Band gap
- BiOBr: 2.75 eV
- BiCu: 0 eV
- ZnBi12O20: 2.69 eV
- Bi4Ge3O12: 4.1 eV